- Cu3AsS4 (Pmn21, at 700 nm, enargite, R1, minimum, polarised): reflectance (measured) 29 %
- CuFe2S3 (cubanite, cubic, visible light): reflectance (measured) 35 %